PbSnSeS2 (incongruent) | experimental | melting point 740 °C
LaCu2 (congruent) | experimental | melting point 834 °C
CrK(SO4)2(H2O)12 | experimental | melting point 89 °C
PuI3 | experimental | melting point 759 °C
B10H14 | experimental | melting point 99.6 °C
CdGa3InSe7 (tetragonal) | experimental | melting point 847 °C
Ta2C (ε-Fe3N type, approximate) | experimental | melting point 3330 °C
NbB2 (hexagonal) | experimental | melting point 3036 °C
EuCdGeS4 (orthorhombic, congruent) | experimental | melting point 997 °C
ZnSb (deformed diamond) | experimental | melting point 546 °C
GaAs (congruent, under As vapour pressure of about 2 atm) | experimental | melting point 1238 °C
As2Te3 (C2/m, monoclinic) | experimental | melting point 362 °C